{"formula": "ZnO (P63mc, film, wurtzite, direct, nanocrystalline porous sol-gel film on glass, transmittance, 298 K)", "source": "measured", "optical gap [eV]": 3.28}
{"formula": "Si (amorphous, film, hydrogenated a-Si:H, P-doped, glow-discharge deposited)", "source": "measured", "optical gap [eV]": 1.7}
{"formula": "Ag2In2GeSe6 (300 K)", "source": "measured", "optical gap [eV]": 1.55}
{"formula": "EuO (Fm-3m, rock salt, 4f-5d absorption edge)", "source": "measured", "optical gap [eV]": 1.12}
{"formula": "Cu3BiS3 (approximate value)", "source": "measured", "optical gap [eV]": 1.45}
{"formula": "Ga0.927Ge0.073N0.877 (film, 3.2e+15 carriers per cm³, wurtzite, direct Tauc plot, n-type, sputtered at 90 W, UV-Vis Tauc plot, 298 K)", "source": "measured", "optical gap [eV]": 3.14}
{"formula": "GaAs (film, 4.1e+20 carriers per cm³, p-type, heavily C-doped, absorption onset with Burstein-Moss shift, photoluminescence excitation)", "source": "measured", "optical gap [eV]": 1.53}
{"formula": "Ge2Sb2Te5 (amorphous, film, approximate, Tauc gap, optical absorption)", "source": "measured", "optical gap [eV]": 0.7}
{"formula": "CuInS2 (film, In diffused into CuxS layers)", "source": "measured", "optical gap [eV]": 1.43}
{"formula": "Ba0.86Sr0.14Ti0.9Zr0.1O3 (ceramic, UV-vis absorption)", "source": "measured", "optical gap [eV]": 3.18}
{"formula": "BiOIO3 (powder, orthorhombic, indirect, UV-vis diffuse reflectance, 298 K)", "source": "measured", "optical gap [eV]": 3.13}
{"formula": "ZnS (powder, direct-transition Tauc extrapolation, commercial bulk powder, 33 nm crystallites, diffuse reflectance UV-Vis)", "source": "measured", "optical gap [eV]": 3.6}
{"formula": "KP15 (amorphous, film, approximate, film grown below 510 K, optical transmission, 298 K)", "source": "measured", "optical gap [eV]": 1.9}
{"formula": "AgGaGeS2Se2 (at fixed absorption level 300 cm-1, optical transmission, 300 K)", "source": "measured", "optical gap [eV]": 2.44}
{"formula": "BN (cubic, lowest observed transition)", "source": "measured", "optical gap [eV]": 6.4}
{"formula": "AlN (film, epitaxial on Al2O3 (0002), grown at 650 C)", "source": "measured", "optical gap [eV]": 5.6}
{"formula": "CdCr2S4 (Fd-3m, spinel, approximate, 300 K)", "source": "measured", "optical gap [eV]": 1.6}
{"formula": "LaTiO3 (Pnma, distorted perovskite, GdFeO3-type, approximate, Mott insulator)", "source": "measured", "optical gap [eV]": 0.2}
{"formula": "Se (amorphous, 298 K)", "source": "measured", "optical gap [eV]": 1.86}
{"formula": "Ge8Sb2Te6Se5 (film, crystalline state)", "source": "measured", "optical gap [eV]": 0.66}
{"formula": "Ga2O3 (C2/m, β, E parallel to a*, polarized optical absorption, along a*, 298 K)", "source": "measured", "optical gap [eV]": 4.56}
{"formula": "ZnO (bulk)", "source": "measured", "optical gap [eV]": 3.31}
{"formula": "GaN (P63mc, film, wurtzite, n-type unintentionally doped, on sapphire, UV-VIS transmission, 298 K)", "source": "measured", "optical gap [eV]": 3.42}
{"formula": "SnS2 (amorphous, film, chemically deposited, before annealing)", "source": "measured", "optical gap [eV]": 2.41}